What is the bandgap of TlMo6S8? It has none, as it is a metal. BaMo6Se8 has no bandgap: it is a metal. The bandgap of SnMo6S8 is 0 eV, as it is metallic. For OsMo, the bandgap is zero.